Measured properties

Researchers measured Fe (γ (fcc), for Mo) and found that its activation energy of diffusion is 247 kJ/mol.
When Fe0.91V0.09 (polycrystal, for V, 1273 to 1723 K) is measured, the activation energy of diffusion is 236.1 kJ/mol.
Researchers measured Zr (Im-3m, polycrystal, β, for Co, 1193 to 1878 K) and found that its activation energy of diffusion is 91.36 kJ/mol.
Researchers measured Au0.5Ni0.5 (polycrystal, for Au) and found that its activation energy of diffusion is 181.7 kJ/mol.
When Fe (α and δ, chemical diffusion, 1023-1173 K and 1673-1723 K, for S) is measured, the activation energy of diffusion is 202.6 kJ/mol.
Researchers measured Zn (for Zn, along c, 513 to 691 K) and found that its activation energy of diffusion is 91.7 kJ/mol.
Researchers measured Fe (dilute, below 1800 K, for N) and found that its activation energy of diffusion is 78 kJ/mol.
When Nb0.20Ti0.80 (polycrystal, for U, 1173 to 1673 K) is measured, the activation energy of diffusion is 215.6 kJ/mol.